composition, source, standard entropy [J/(mol K)]
SbCl3 (298 K), measured, 187
"TiBr4 (Pa-3, D1_1, 298 K)", measured, 241
NaF (298.15 K), measured, 51.16
ZrN (cubic), measured, 39
"CF0.237 (fluorine-intercalated graphite, 298 K)", measured, 11.22
Lu2O3 (298 K), measured, 110.04
AgTlS (298 K), measured, 136.7
Ca2SnO4 (298 K), measured, 128.3
PbCl2 (298 K), measured, 136.4
"Pr2O3 (hexagonal, 298.15 K)", measured, 155.7
"Mg2SiO4 (forsterite, 298.15 K)", measured, 95.1
"V3Sn (cubic, 298 K)", measured, 124.7